Laboratory data

By experiment, one obtains for Al23O27N5 (ceramic, ALON, cubic, 293 K) a Young's modulus of 317 GPa. By experiment, one obtains for Mo2C (cph (L'_3), along boule long axis, approximately c, along c) a Young's modulus of 288.32 GPa. By experiment, one obtains for Dy a Young's modulus of 63.15 GPa. By experiment, one obtains for Lu (hcp) a Young's modulus of 68.4 GPa. Measurements on Ti (fiber or wire) yield a Young's modulus of 115 GPa. By experiment, one obtains for SiO2 (polycrystal, α-quartz, quasi-isotropic average) a Young's modulus of 95 GPa. By experiment, one obtains for Y3Al5O12 a Young's modulus of 282 GPa. Measurements on Si (film, polycrystalline film, pseudo-isotropic) yield a Young's modulus of 160 GPa. By experiment, one obtains for Ni76P24 (amorphous) a Young's modulus of 95 GPa. By experiment, one obtains for SiO2 (amorphous, fused quartz) a Young's modulus of 72.4 GPa. By experiment, one obtains for Mo (bcc) a Young's modulus of 326 GPa. By experiment, one obtains for Cu0.67Zn0.24Al0.09 (Cu-25.9Zn-4.0Al by weight) a Young's modulus of 70 GPa.